As measured, AlN (wurtzite, A1, 325 nm excitation, 298 K) is found to have a zone-centre LO phonon of 886.7 cm⁻¹.